Values from experiment

In the laboratory, (NH4)2SO4 shows a heat capacity of 186 J/(mol K).

In the laboratory, SiC (whisker) shows a heat capacity of 28 J/(mol K).